Values from experiment

- NbF5 (MoF5 type, monoclinic): unit cell (lab-measured) a = 9.63 Å, b = 14.43 Å, c = 5.12 Å
- Ni3.4Sn4 (powder, 7 nm crystallites in ball-milled composite with carbon-coated Si): unit cell (lab-measured) a = 12.36 Å, b = 4.06 Å, c = 5.2 Å
- GeSe0.825Te0.175 (hexagonal, 296 K): unit cell (lab-measured) a = 3.79 Å, c = 15.62 Å
- Li1.04Co0.2Ni0.8O2 (R-3m, powder, α-NaFeO2 type, nominal Li content): unit cell (lab-measured) a = 2.87 Å, c = 14.18 Å
- Ag2AsS2 (dervillite): unit cell (lab-measured) a = 6.83 Å, b = 12.93 Å, c = 9.64 Å
- CoUC2 (P4/nmm): unit cell (lab-measured) a = 3.5 Å, c = 7.31 Å
- PrNi0.5Ga3.5 (I4/mmm, BaAl4 type): unit cell (lab-measured) a = 4.28 Å, c = 10.31 Å
- La1.95Ca0.05CuO4 (orthorhombic, nominal O4, 298 K): unit cell (lab-measured) c = 13.15 Å
- Se4.7S3.3 (alpha-selenium type, monoclinic, approximate composition): unit cell (lab-measured) a = 8.74 Å, b = 9.1 Å, c = 11.32 Å
- B (polycrystal, β-tetragonal): unit cell (lab-measured) a = 10.12 Å, c = 14.14 Å
- ZrH2 (tetragonal (fct), face-centred tetragonal cell, 293 K): unit cell (lab-measured) a = 4.98 Å, c = 4.45 Å
- FeO (wüstite, stoichiometric, made at high pressure): unit cell (lab-measured) a = 4.32 Å
- TaB2 (P6/mmm, C32, 73 at% B, quenched): unit cell (lab-measured) a = 3.06 Å, c = 3.28 Å
- Na6B18Se17 (293 K): unit cell (lab-measured) a = 18 Å, b = 16.55 Å, c = 11.24 Å
- AsI3 (R-3, rhombohedral): unit cell (lab-measured) a = 7.25 Å, c = 21.55 Å
- Co0.64Ge0.36 (filled-up NiAs (B8) type): unit cell (lab-measured) a = 3.93 Å, c = 5.01 Å
- TlCl (cP2): unit cell (lab-measured) a = 3.84 Å
- Mo9Ge16 (tP100 chimney-ladder): unit cell (lab-measured) a = 5.99 Å, c = 43.99 Å
- Be (P63/mmc, hcp, 293 K): unit cell (lab-measured) a = 2.29 Å, c = 3.58 Å
- V5Ge3 (P63/mcm, Mn5Si3 type): unit cell (lab-measured) a = 7.29 Å
- MnWO4 (huebnerite): unit cell (lab-measured) a = 4.84 Å, b = 5.76 Å, c = 4.97 Å
- K3Na(UO2)(CO3)3 (P-62c): unit cell (lab-measured) a = 9.29 Å, c = 8.26 Å
- MoSe2 (hexagonal, 298 K): unit cell (lab-measured) a = 3.29 Å, c = 12.9 Å
- Al4(PO4)3(OH)3 (trolleite, monoclinic): unit cell (lab-measured) b = 7.11 Å
- Os (293 K): unit cell (lab-measured) c = 4.32 Å
- Th0.0216U0.9784Be13: unit cell (lab-measured) a = 10.26 Å
- CsI (Pm-3m, CsCl type): unit cell (lab-measured) a = 4.58 Å
- AgPb18As25S56 (interliveingite, monoclinic): unit cell (lab-measured) a = 8.41 Å, b = 7.91 Å, c = 70.02 Å
- Mg2As2O7 (powder, thortveitite type): unit cell (lab-measured) a = 6.57 Å, b = 8.52 Å, c = 4.74 Å
- FeAlPO5 (monoclinic): unit cell (lab-measured) a = 7.12 Å
- Ce2Zr2.82Ba0.06Nb0.12(MoO4)9 (R-3c, ceramic, trigonal, 298 K): unit cell (lab-measured) a = 9.83 Å, c = 58.89 Å
- KEuP4O12 (α): unit cell (lab-measured) a = 7.28 Å, b = 8.39 Å, c = 7.98 Å